Laboratory data

formula & method & unit cell \\
\hline
Mn7(SiO4)3(OH)2 (leucophoenicite, a-unique monoclinic setting, alpha 103.93 deg) & experiment & a = 4.83 Å, b = 10.84 Å, c = 11.32 Å \\
TaFeTe4 (α, after heating to 450 °C, coexisting with β phase) & experiment & c = 13.85 Å \\
Cd0.93Ni0.02Mg0.05S (P63mc, film, wurtzite, nominal composition) & experiment & a = 4.12 Å, c = 6.68 Å \\
Pb6K4(PO4)4(SeO4)2 (P63/m, apatite) & experiment & a = 9.84 Å, c = 7.34 Å \\
(SnS)1.17NbS2 (orthorhombic misfit layer, NbS2 sublattice of incommensurate misfit structure) & experiment & a = 3.32 Å, b = 5.75 Å, c = 11.76 Å \\
Ce (gamma, fcc) & experiment & a = 5.16 Å \\
CdTb (Pm-3m, CsCl type, 298 K) & experiment & a = 3.72 Å \\
NaNd3GeS7 (hexagonal) & experiment & a = 10.08 Å, c = 5.79 Å \\
ZnS (P63mc, wurtzite) & experiment & a = 3.82 Å, c = 6.26 Å \\
GeNi2P (powder, Ni2SiP type) & experiment & a = 6.01 Å, b = 4.99 Å, c = 13.89 Å \\
Fe2O3 (R-3c, hematite (alpha, corundum structure)) & experiment & a = 5.04 Å, c = 13.75 Å \\
Mo3Al2C (P4132, polycrystal, β-Mn type) & experiment & a = 6.86 Å \\